compound, source, transition pressure [GPa]
"NaCl (Fm-3m, B1, to B2, first appearance on increasing pressure, nonhydrostatic, 298 K)", measured, 30
"Se (beta-Po, to bcc)", measured, 140
"SiO2 (coesite, to stishovite (rutile structure), approximate)", measured, 9
"CaS (Fm-3m, powder, NaCl type, to CsCl-type structure (Pm3m), on compression, approximate)", measured, 40
"Fe2TiO4 (Fd-3m, cubic spinel, to tetragonal spinel, approximate, 298 K)", measured, 9
"CaAl2Si2O8 (to amorphous, irreversible, metastable amorphization, 300 K)", measured, 22
Bi (first of three resistance-jump transitions), measured, 2.5
"InAs (F-43m, zincblende, to NaCl structure (tentative), on pressure increase, 298 K)", measured, 7
"Hg (hR3-Hg, to tI2-Pa type, 298 K)", measured, 3.4
Sc (between two undetermined structures), measured, 140
"MnO2 (P42/mnm, rutile, to CaF2 type, coordination 6 to 8)", measured, 25
K2S (479.6 K), measured, 0.4903
"Ga (to Ga-II, 300 K)", measured, 2
"GaAs (GaAs-II, to orthorhombic GaAs-III (reported as Imm2), on loading)", measured, 24
"CdAl2Se4 (tetragonal, chalcopyrite type, to disordered rock-salt phase, 80 K)", measured, 9.1
"AgI (between modifications I and III, 378 K)", measured, 0.2942